| Material | Band gap (eV) |
|---|---|
| UCu₂Ge₂ | 0 |
| Tl₄GeS₄ | 2.1 |
| HgEuGeSe₄ | 1.97 |
| Tl₂Ge₂S₅ | 2.6 |